Measured properties

composition & method & longitudinal speed of sound [km/s] \\
\hline
NaBrO3 (298 K) & experiment & 4 \\
Au (along [111], 293 K) & experiment & 3.39 \\
Al & experiment & 6.37 \\
PbS (298 K) & experiment & 3.75 \\